LaRh2
Bandgap: 0 eV

LaRuSn3
Bandgap: 0 eV

Cr5Ru3
Bandgap: 0 eV

B4Ru4Y
Bandgap: 0 eV

RuTe2
Bandgap: 0.25 eV

CeRu4As12
Bandgap: 0.1 eV